- CuCl (Γ7 and Γ8 valence bands): spin-orbit splitting of the valence band (experimental) 71 meV
- ZnSe (F-43m, zincblende): spin-orbit splitting of the valence band (experimental) 430 meV
- CuGaSe2: spin-orbit splitting of the valence band (experimental) 230 meV
- GaSb (F-43m, zincblende, 10 K): spin-orbit splitting of the valence band (experimental) 756 meV
- AlN (P63mc, film, wurtzite, from exciton energies of strained films, interpolated to zero strain): spin-orbit splitting of the valence band (experimental) 16 meV
- AlSb (F-43m, zincblende, 295 K): spin-orbit splitting of the valence band (experimental) 673 meV
- CuCl (F-43m, zincblende, magnitude; inverted order, Γ7 above Γ8): spin-orbit splitting of the valence band (experimental) 68 meV
- ZnO (P63mc, wurtzite, negative sign: upper two valence bands reversed): spin-orbit splitting of the valence band (experimental) -8.7 meV
- SiC: spin-orbit splitting of the valence band (experimental) 10 meV
- CuBr: spin-orbit splitting of the valence band (experimental) 150 meV